Values from experiment

formula, source, melting point [°C]
K2TiCl4, experimental, 671
Al23O27N5, experimental, 2170
Co (cubic), experimental, 1500
"Cu (polycrystal, cast, >99.95% Cu)", experimental, 1080
Cd (approximate), experimental, 320
BeB6 (tetragonal), experimental, 2070
Mg2Si (Fm-3m), experimental, 1090
ZnAl2O4 (gahnite), experimental, 1950
YbF3, experimental, 1160
"Pu2C3 (body-centred cubic, incongruent, peritectic decomposition)", experimental, 2050
"KAgTeS3 (α, congruent)", experimental, 334
"Mo3Al (β-W type, incongruent, peritectic)", experimental, 2150
"Mo2C (β, hexagonal L'3)", experimental, 2520
MgSiO3, experimental, 1580
Al2O3 (α (corundum)), experimental, 2050
Si, experimental, 1400
MoO3, experimental, 820
Rb2NbOCl5, experimental, 616
LaCl3, experimental, 861
CaAl12O19, experimental, 1840
ZnSe (under 0.53 atm vapour pressure), experimental, 1520
CaO, experimental, 2960
MoPt, experimental, 2100
CdSiO3, experimental, 1250